Measured properties

Ca(ClO2)2 (powder, pseudocubic cell) was studied experimentally, and its unit cell equals a = 5.8 Å.
As measured, LiBr (298 K) is found to have a unit cell of a = 5.501 Å.
Nb0.88Rh0.12 (α-Nb) was studied experimentally, and its unit cell equals a = 3.265 Å.
Ce0.33Th0.67S (Fm-3m, NaCl type) was studied experimentally, and its unit cell equals a = 5.713 Å.
ZrO2 (monoclinic) was studied experimentally, and its unit cell equals a = 5.174 Å, c = 5.308 Å.
Ca1.95Eu0.05Si5N8 (powder, monoclinic, 8 wt% BaF2 added, Ba partly on Ca site) was studied experimentally, and its unit cell equals a = 14.346 Å, b = 5.61 Å, c = 9.687 Å.
SrB6 (cubic hexaboride) was studied experimentally, and its unit cell equals a = 4.19 Å.
As measured, ZrO2 (Fm-3m, cubic fluorite, in reducing atmosphere, 2388 K) is found to have a unit cell of a = 5.244 Å.